- HgIn2Te4 (I-42m, defect stannite, 77 K): elastic constant C66 (measured) 24.1 GPa
- RbH2AsO4 (tetragonal): elastic constant C66 (measured) 4.31 GPa
- KB5O8(H2O)4 (293 K): elastic constant C66 (measured) 5.7 GPa
- SrMoO4 (tetragonal): elastic constant C66 (measured) 47.5 GPa
- KH2PO4 (tetragonal, 298 K): elastic constant C66 (measured) 6.4 GPa
- Ba2NaNb5O15: elastic constant C66 (measured) 76 GPa
- SiC (P63mc, 6H, 70 to 300 K): elastic constant C66 (measured) 204 GPa
- Ba2NaNb5O15: elastic constant C66 (measured) 76 GPa